Reported measurements

When AlAs (F-43m, zincblende, indirect, X, 300 K) is measured, the band gap is 2.16 eV. Researchers measured NaI (Fm-3m, rock salt, mostly low-temperature values) and found that its band gap is 5.9 eV. When GaN (F-43m, film, zincblende, direct, grown on Si, 298 K) is measured, the band gap is 3.2 eV. When ZnO (P63mc, wurtzite, direct, 298 K) is measured, the band gap is 3.3 eV. Researchers measured Na4Cu8Ge3S12(H2O)2 (cubic) and found that its band gap is 2.4 eV. When ZnS (cubic, direct, 0 K) is measured, the band gap is 3.78 eV. Researchers measured GaSb (direct, Gamma point, 0 K) and found that its band gap is 0.81 eV. Researchers measured CdS (300 K) and found that its band gap is 2.31 eV. When Cr2S3 (n-type) is measured, the band gap is 0.9 eV. Researchers measured SnS2 (P-3m1, hexagonal, 300 K) and found that its band gap is 2.22 eV. Researchers measured Lu2O3 (film) and found that its band gap is 5.8 eV. Researchers measured AlP (F-43m, zinc blende, 298 K) and found that its band gap is 2.43 eV. When InSb (lightly doped, 300 K) is measured, the band gap is 0.2 eV. Researchers measured Ga0.66Al0.34As0.025Sb0.975 (film, p-type, heavily Ge-doped, LPE layer, 300 K) and found that its band gap is 1.2 eV. When LaCuSO (1111, p-type) is measured, the band gap is 3.1 eV. When Cs2SnI3Br3 (Fm-3m, cubic) is measured, the band gap is 1.43 eV. Researchers measured Bi2GdNbO7 and found that its band gap is 2.13 eV. When ZnSnSb2 is measured, the band gap is 0.3 eV. When ZnS (hexagonal, direct) is measured, the band gap is 3.6 eV. Researchers measured Mg2Si (Fm-3m, antifluorite) and found that its band gap is 0.78 eV. Researchers measured CsBi4Te6 (C2/m, approximate value) and found that its band gap is 0.1 eV. Researchers measured GaSb (cubic, direct, 300 K) and found that its band gap is 0.75 eV. Researchers measured CaCu3Ti4O12 (photocatalyst sample) and found that its band gap is 2.0 eV. When ZnIn2Se4 (defect chalcopyrite, photoelectric) is measured, the band gap is 1.82 eV.